Experimental results

Si (deep trap, listed for charge state Fe+, for Fe) was studied experimentally, and its defect level above the valence band equals 400 meV.

Ge (Cu- level, for Cu, 20 to 300 K) was studied experimentally, and its defect level above the valence band equals 330 meV.

As measured, SiC (F-43m, 3C, acceptor, approximate value, for Al) is found to have a defect level above the valence band of 250 meV.

SiC (P63mc, 6H, acceptor, k1 site, tentative assignment, for B, 150 to 320 K) was studied experimentally, and its defect level above the valence band equals 400 meV.

Si (for Tl) was studied experimentally, and its defect level above the valence band equals 260 meV.

GaAs (acceptor, neutral Mn photoionization threshold, low temperature, for Mn) was studied experimentally, and its defect level above the valence band equals 113 meV.

As measured, GaAs (film, acceptor, Ge on As site, for Ge) is found to have a defect level above the valence band of 39.3 meV.

As measured, Al0.08Ga0.92N (acceptor, acceptor concentration 1.5e19 cm-3, for Mg) is found to have a defect level above the valence band of 192 meV.

SiC (F-43m, cubic, zincblende, acceptor, activation energy, for Al) was studied experimentally, and its defect level above the valence band equals 275 meV.

As measured, SiC (3C, acceptor, approximate value, for Al) is found to have a defect level above the valence band of 200 meV.

ZnO (film, acceptor, p-type film grown by plasma-assisted MOCVD, for N) was studied experimentally, and its defect level above the valence band equals 180 meV.

GaN (film, deep Mg-related level, annealed p-type film, approximate, for Mg, 298 K) was studied experimentally, and its defect level above the valence band equals 350 meV.

GaN (film, Mg-related deep level, approximate, annealed p-type film, for Mg, 298 K) was studied experimentally, and its defect level above the valence band equals 350 meV.

ZnO (acceptor, approximate, for Ag) was studied experimentally, and its defect level above the valence band equals 200 meV.

GaN (P63mc, film, wurtzite, acceptor, for Mg, 2 K) was studied experimentally, and its defect level above the valence band equals 209 meV.

As measured, CuInSe2 (acceptor, from donor-acceptor pair peak, for Cu vacancy) is found to have a defect level above the valence band of 45 meV.

Ge (singly ionized double acceptor, for Be) was studied experimentally, and its defect level above the valence band equals 58.02 meV.

GaAs (acceptor, one of three levels, for Cu) was studied experimentally, and its defect level above the valence band equals 240 meV.

Si (acceptor-like, hole emission activation energy at 10^4 V/cm, T^0 prefactor, for zinc-boron complex) was studied experimentally, and its defect level above the valence band equals 167 meV.

SiC (F-43m, 3C, acceptor, assigned to C site, for B) was studied experimentally, and its defect level above the valence band equals 735 meV.

As measured, GaAs (shallow acceptor, for Mg, 5 K) is found to have a defect level above the valence band of 28.4 meV.

GaAs (double acceptor, first ionisation, Ga on As site, for Ga antisite) was studied experimentally, and its defect level above the valence band equals 77 meV.

As measured, GaP (acceptor, Ga site, for Mg) is found to have a defect level above the valence band of 60 meV.

As measured, GaAs (EL2 donor, 0/+ level, zero-phonon line of valence-band hole recombination, for EL2, 40 K) is found to have a defect level above the valence band of 773 meV.